SnTa3 has a band gap of 0 eV. It is a metal.

Lithium orthothiostannate (Li4SnS4) has a 3.54 eV band gap.